[measured] Ni (Fm-3m, fcc): thermal conductivity = 95 W/(m K)
[measured] K (298 K): thermal conductivity = 108 W/(m K)